Experimental results

Researchers measured Pb5(PO4)3Cl (at 589 nm, pyromorphite) and found that its refractive index is 2.06. When Ag (at 10600 nm, 298 K) is measured, the refractive index is 5.88. When Al2O3 (at 589 nm, corundum, ruby, Cr-doped, least principal value) is measured, the refractive index is 1.764. When ZnF2(Pb5(CrO4)3SiO4)2 (P1, at 589 nm, hemihedrite, least principal value, 298 K) is measured, the refractive index is 2.105. When SiO (film, at 6000 nm) is measured, the refractive index is 1.7. Researchers measured CuSO4 (Pnma, at 589 nm, chalcocyanite, least principal value) and found that its refractive index is 1.724. When TiO2 (P42/mnm, powder, rutile, pigment, mean index) is measured, the refractive index is 2.76. Researchers measured BaTiO3 (at 514 nm) and found that its refractive index is 2.49. Researchers measured BaF2 (film, at 500 nm) and found that its refractive index is 1.48. When Al2O3 (at 633 nm) is measured, the refractive index is 1.76. When ZrSiO4 (I41/amd, at 589 nm, zircon, single value for birefringent crystal) is measured, the refractive index is 1.92. When NH4Al(SO4)2(H2O)12 (at 589 nm, alum, 288 to 294 K) is measured, the refractive index is 1.4594. When ZrO2 (film) is measured, the refractive index is 2.0786. Researchers measured LiNbO3 (at 589 nm, middle principal value) and found that its refractive index is 2.286. Researchers measured TiO2 (P42/mnm, at 546 nm, rutile, along c, 293 K) and found that its refractive index is 2.958. Researchers measured NaCaBeSi2O6F (at 589 nm, leucophanite, single listed value) and found that its refractive index is 1.595.